Experimental results

InAs0.91Sb0.09 (F-43m, zincblende, undoped 2.7 um epitaxial layer, along [001], 298 K) by measurement -> longitudinal speed of sound 3483 m/s
Zn4Si2O7(OH)2(H2O) (hemimorphite, near a-c plane; along = direction cosines, along [-0.91,0.024,-0.414], 298 K) by measurement -> longitudinal speed of sound 5318 m/s
SiO2 (x-axis propagation, along a) by measurement -> longitudinal speed of sound 5700 m/s
C (Fd-3m, polycrystal, diamond, CVD diamond, along [110]) by measurement -> longitudinal speed of sound 18182 m/s
LiNbO3 (along c) by measurement -> longitudinal speed of sound 7330.6 m/s
Cu0.7Zn0.3 (yellow brass, nominal 70 Cu 30 Zn) by measurement -> longitudinal speed of sound 4700 m/s
Au (approximate typical value, 298 K) by measurement -> longitudinal speed of sound 3200 m/s
SiO2 (amorphous, fused quartz, hypersonic frequency) by measurement -> longitudinal speed of sound 5804 m/s
Fe3C (Pnma, cementite, orthorhombic, 300 K) by measurement -> longitudinal speed of sound 6103 m/s
Zn (rolled) by measurement -> longitudinal speed of sound 4210 m/s
NaCl by measurement -> longitudinal speed of sound 4780 m/s
BaTiO3 (4mm, thickness extensional, piezoelectrically stiffened, along c) by measurement -> longitudinal speed of sound 5440 m/s